Reported measurements

K0.4MoS2 (3R, onset) by measurement -> superconducting temperature 5.5 K
YBa2Cu3O6.9 (oxygen content approximate, broad magnetic transition about 15 K wide) by measurement -> superconducting temperature 90 K
La2C3 by measurement -> superconducting temperature 13 K
Rh0.53Se0.47 (Pa-3, C2) by measurement -> superconducting temperature 6 K
Tl2Ba2Ca2Cu3O10 (Tl-2223, tetragonal, approximate value) by measurement -> superconducting temperature 125 K
PdSbTe (cobaltite type, approximate) by measurement -> superconducting temperature 1.2 K
Bi2Sr2CaCu2O8 (nominal) by measurement -> superconducting temperature 85 K
YBa2Cu3O7 (film, zero resistance, laser-deposited film on (100) SrTiO3) by measurement -> superconducting temperature 92 K
TlBa2CaCu2O7 (optimal Tc, nominal oxygen content) by measurement -> superconducting temperature 103 K
BaPb0.76Bi0.24O3 (perovskite, onset, transition width 1.8 K) by measurement -> superconducting temperature 11.7 K
(Ni0.33Zr0.67)0.90Cu0.10 (amorphous) by measurement -> superconducting temperature 2.07 K
Ir2Sr by measurement -> superconducting temperature 5.7 K
RuSr2Gd1.5Ce0.5Cu2O10 (I4/mmm, polycrystal, Ru-1222, zero resistance, oxygen-deficient O10-δ, nominal Ce content, 75% 1222 phase) by measurement -> superconducting temperature 30 K
Fe0.2Co0.3Ni0.2Rh0.3Zr2 (I4/mcm, CuAl2 type) by measurement -> superconducting temperature 4.9 K
Nb (cubic) by measurement -> superconducting temperature 9.2 K
YBa2Cu3O7 (ceramic, approximate, 93% dense) by measurement -> superconducting temperature 90 K
HoNi2B2C (upper transition, re-entrant superconductor) by measurement -> superconducting temperature 7.5 K
Nb3Ge by measurement -> superconducting temperature 22.9 K
YBa2Cu3O7 (orthorhombic, approximate, gettered anneal, uniform oxygen content) by measurement -> superconducting temperature 90 K
Cs2Cr3As3 (P-6m2) by measurement -> superconducting temperature 2.2 K
La1.6Sr0.2Sm0.2CuO4 (tetragonal, resistive midpoint) by measurement -> superconducting temperature 23 K
Nd1.85Ce0.15CuO4 (T', approximate, same value quoted for R = Pr to Sm) by measurement -> superconducting temperature 24 K
TlBa2CuO5 (Tl1201, oxygen-deficient) by measurement -> superconducting temperature 10 K
B2LaRh3 (P6/mmm, hP6 (CaCu5 type)) by measurement -> superconducting temperature 2.82 K
YBa2Cu3O7 (film, pulsed laser deposited on biaxially textured YSZ buffer on YSZ, transition width 0.5 K) by measurement -> superconducting temperature 90 K
HgBa2Ca2Cu3O8 (fluorine-treated, slight oxygen excess) by measurement -> superconducting temperature 138 K
In2Mo15Se19 (R-3c) by measurement -> superconducting temperature 1.5 K
V3Si (Pm-3n, A15) by measurement -> superconducting temperature 17.1 K
HgBa2Ca5Cu6O14 (tetragonal, oxygen content 14+delta) by measurement -> superconducting temperature 107 K
Nb3Sn (fast-neutron irradiated 4x10^20 cm^-2, annealed 850 C) by measurement -> superconducting temperature 16.79 K
Al5Nb24V5Zr26Ti40 (Im-3m, polycrystal, bcc, arc-melted, nominal composition) by measurement -> superconducting temperature 5.36 K
Cu1.8Mo6S8 (Chevrel phase) by measurement -> superconducting temperature 10.8 K